Measured properties

By experiment, one obtains for Th (cubic, along [110], 298 K) a longitudinal speed of sound of 3.07 km/s.

By experiment, one obtains for SiO2 (quartz, along [-12-10]) a longitudinal speed of sound of 5.749 km/s.

Measurements on TiO2 (P42/mnm, polycrystal, rutile) yield a longitudinal speed of sound of 9.15 km/s.

By experiment, one obtains for ZnO (Z-cut plate, piezoelectrically active mode, along c) a longitudinal speed of sound of 6.4 km/s.

By experiment, one obtains for Zr (polycrystal, hcp, 97.6% purity, textured) a longitudinal speed of sound of 4.692 km/s.

Measurements on Ni80P20 (amorphous) yield a longitudinal speed of sound of 5.06 km/s.

Measurements on Cu2GeS3 (298 K) yield a longitudinal speed of sound of 5.66 km/s.

By experiment, one obtains for Th (cubic, along [111], 298 K) a longitudinal speed of sound of 3.22 km/s.

Measurements on Mg2SiO4 (forsterite, along [001]) yield a longitudinal speed of sound of 8.544 km/s.

By experiment, one obtains for As2Se3 (amorphous, 290 K) a longitudinal speed of sound of 2.23 km/s.

By experiment, one obtains for CaMgSi2O6 (diopside) a longitudinal speed of sound of 7.7 km/s.

By experiment, one obtains for GaAs a longitudinal speed of sound of 5.24 km/s.